Experimental results

Experiment gives Ga (298 K) a unit cell of a = 4.524 Å, b = 4.523 Å, c = 7.661 Å.
Experiment gives HCl(H2O)3 (monoclinic) a unit cell of a = 7.58 Å, b = 10.15 Å, c = 6.71 Å.
Experiment gives Cd(NH3)6I2 (Fm-3m, K2PtCl6 type (J1_1)) a unit cell of a = 11.06 Å.
Experiment gives GdFeAl (P63/mmc, MgZn2 type (C14)) a unit cell of a = 5.414 Å, c = 8.812 Å.
Experiment gives B4Cl4 (P42/nmc) a unit cell of a = 8.09 Å, c = 5.45 Å.
Experiments find that CeHo3S6 (monoclinic) has a unit cell of a = 10.98 Å, b = 11.27 Å, c = 3.98 Å.
Experiments find that B0.29Ga0.71PO4 (tetragonal) has a unit cell of a = 4.734 Å, c = 7.09 Å.
Experiment gives TiCo2Ge (Fm-3m, MnCu2Al type) a unit cell of a = 5.823 Å.
Experiment gives Ca2BeSi2O7 (P-421m, gugiaite) a unit cell of a = 7.419 Å, c = 4.988 Å.
Experiments find that MnO (Fm-3m, NaCl structure) has a unit cell of a = 4.45 Å.
Experiment gives Rb2CsC60 (298 K) a unit cell of a = 14.45 Å.
Experiments find that Y2O2Bi (I4/mmm, polycrystal, ThCr2Si2 type, post-oxidized then vacuum annealed) has a unit cell of a = 3.874 Å, c = 13.265 Å.